Measured properties

Experiments find that Fe0.942Si0.058 ((100) face, in liquid hydrogen, single test, 3% Si taken as weight percent) has a surface energy of 1.36 J/m². Experiment gives NaCl ((100) face, NaCl structure) a surface energy of 0.3 J/m². Experiments find that CaF2 (solid-vapour) has a surface energy of 0.45 J/m². Experiment gives Zn (P63/mmc, (0001) face, hcp) a surface energy of 0.575 J/m². Experiments find that CaF2 (fracture surface energy of cleavage plane, in liquid nitrogen, 77 K) has a surface energy of 0.55 J/m². Experiment gives Al2Si2O5(OH)4 ((001) face, kaolinite, basal face, in dry atmosphere) a surface energy of 0.25 J/m². Experiment gives MgO (Fm-3m, (100) face, periclase, in liquid nitrogen) a surface energy of 1.2 J/m². Experiments find that NaCl (fracture surface energy of cleavage plane, in liquid nitrogen, 77 K) has a surface energy of 0.28 J/m². Experiments find that Si ((111) face, in liquid N2, 77 K) has a surface energy of 1.24 J/m². Experiment gives KAl3Si3O10(OH)2 ((001) face, muscovite, 298 K) a surface energy of 0.375 J/m². Experiment gives MgO (fracture surface energy, in liquid nitrogen, 77 K) a surface energy of 1.5 J/m². Experiments find that CaCO3 (R-3c, calcite, natural crystal, cleavage plane, 77 K) has a surface energy of 0.23 J/m². Experiments find that CaF2 (Fm-3m, fluorite) has a surface energy of 0.45 J/m². Experiment gives MgO ((001) face, in air, 298 K) a surface energy of 1.15 J/m². Experiment gives GaP ((100) face) a surface energy of 2.6 J/m². Experiments find that LiF (experimental) has a surface energy of 0.34 J/m². Experiment gives CaF2 (fracture surface energy, in liquid N2, 77 K) a surface energy of 0.5 J/m². Experiment gives Si ((111) face, at low temperature) a surface energy of 1.2 J/m². Experiments find that NaCl ((001) face, extrapolated to 0 K, 0 K) has a surface energy of 0.19 J/m². Experiment gives GaP ((110) face, fracture energy) a surface energy of 0.94 J/m². Experiment gives CaF2 ((111) face, fluorite) a surface energy of 0.45 J/m². Experiments find that CaCO3 (fracture surface energy of cleavage plane, in liquid nitrogen, 77 K) has a surface energy of 0.35 J/m². Experiments find that Zn ((0001) face, in liquid nitrogen, 78 K) has a surface energy of 0.41 J/m².